formula, source, nanoindentation hardness [GPa]
"ZrN (film, sputtered coating, -200 V bias)", measured, 35
"SiC (F-43m, 3C, 298 K)", measured, 31
TiN (film), measured, 22
"Si (N-doped Czochralski wafer bulk, Berkovitch tip, 0.4 mN load)", measured, 12
"Cr2O3 (film, thermally grown oxide scale on Ce-containing 20-25-Nb steel, polished cross-section, 298 K)", measured, 25
"SiC (ceramic, Al-free grain cores in liquid-phase sintered ceramic, alpha-seeded)", measured, 39
"Ni0.8Mo0.2 (film, electrodeposited, 29 wt% Mo, about 6 nm grains)", measured, 8.8
"C0.47H0.53 (amorphous, film, anode-mounted plasma-deposited a-C:H)", measured, 0.77
"BN (F-43m, film, cubic, highest value observed, epitaxial film on diamond)", measured, 73
"CrN (film, cathodic arc deposited single-layer coating)", measured, 29
"C (film, diamond, epitaxial CVD film, heavily boron-doped (2.9 mass% B), single indentation at 156 nm depth)", measured, 63
"Nd (polycrystal, raw polycrystalline metal)", measured, 1.3
"(ZrO2)0.97(Y2O3)0.03 (P42/nmc, film, tetragonal, plasma-sprayed coating)", measured, 9.2
"Si (polycrystal, lapped polysilicon, at 100 uN load, tip radius 100 nm)", measured, 12
"AlN (film, hexagonal (hcp-AlN), commercial AlN/Si template, 298 K)", measured, 19
GaN (film), measured, 20
"C (amorphous, film, cathodic arc a-C, 100 nm thick on Si, 0.2 mN load)", measured, 24
"CaCO3 (Pnma, aragonite, biogenic, carp lapillus)", measured, 4.9
Fe3O4 (magnetite), measured, 10
Ni3Sn4 (monoclinic), measured, 6.3
"Si ((001) face, wafer, linear fit extrapolated to zero depth)", measured, 15
"SiC (F-43m, film, 3C, polycrystalline film on Si)", measured, 34
"Si ((110) face, 120 mN peak load, 750 nm depth)", measured, 11
"Ti (polycrystal, foil as received, 1 mN load)", measured, 4.7